Table 1. Band gap of some solids
Material	Eg (eV)
ScP	1.1
Zn₃(PS₄)₂	3.3